Values from experiment

By experiment, one obtains for LaFe12O19 a Curie temperature of 695 K.
Measurements on EuS (film, EuS layer on W emitter tip) yield a Curie temperature of 17 K.
By experiment, one obtains for BaFe12O19 (P63/mmc, M-type hexaferrite (magnetoplumbite)) a Curie temperature of 741 K.
By experiment, one obtains for Fe1.45Ti0.55O3 (ceramic, ilmenite-hematite solid solution, approximate) a Curie temperature of 610 K.
By experiment, one obtains for CoFe2O4 (bulk) a Curie temperature of 793 K.
By experiment, one obtains for BaFe12O19 (film, M-type hexaferrite) a Curie temperature of 738 K.
Measurements on GdFe2 (amorphous, film) yield a Curie temperature of 490 K.
Measurements on U3Sn5 (polycrystal, approximate) yield a Curie temperature of 70 K.
Measurements on FeV2O4 (spinel) yield a Curie temperature of 110 K.
Measurements on MnAs (on cooling) yield a Curie temperature of 305 K.
By experiment, one obtains for Y3Fe5O12 (Ia-3d, garnet, ferrimagnetic Néel temperature) a Curie temperature of 550 K.
By experiment, one obtains for ErCo0.66Fe1.34 (Fd-3m, MgCu2 type) a Curie temperature of 670 K.
Measurements on CuCr2Te3I yield a Curie temperature of 281 K.
By experiment, one obtains for Li0.25Zn0.5Fe2.25O4 (Fd-3m, spinel) a Curie temperature of 600 K.
By experiment, one obtains for EuO a Curie temperature of 70 K.
Measurements on Pr2Co7B3 (P6/mmm) yield a Curie temperature of 328 K.
By experiment, one obtains for SrRuO3 a Curie temperature of 150 K.
Measurements on Co60B24C16 (amorphous) yield a Curie temperature of 366 K.
By experiment, one obtains for GdRh3B2 (given only as magnetic ordering temperature) a Curie temperature of 90 K.
By experiment, one obtains for Ho3Fe5O12 (Ia-3d, garnet) a Curie temperature of 567 K.
Measurements on CoS2 (Pa-3, pyrite) yield a Curie temperature of 124 K.
By experiment, one obtains for Fe0.5Cu0.5Cr2S4 a Curie temperature of 360 K.
By experiment, one obtains for Ni (doped with dilute 57Fe probe) a Curie temperature of 631 K.
By experiment, one obtains for CoFe2O4 (spinel) a Curie temperature of 769 K.